Table 2. Band gap of some solids
Material	Eg (eV)
Pd₃Te	0
Pd1.5Te2	0